{"formula": "Si (near infrared transmission peak)", "source": "experimental", "refractive index": 3.4}
{"formula": "CaSO4 (at 589 nm, anhydrite, birefringent, single value)", "source": "experimental", "refractive index": 1.57}